compound, source, Curie-Weiss temperature [K]
NiCl2 (Curie-Weiss fit below 510 K), experimental, 71
"(NH4)2MnF5 (Curie-Weiss fit, high-temperature region)", experimental, -153
"CeInPt4 (cubic, high-temperature fit)", experimental, -225
V7O13, experimental, -38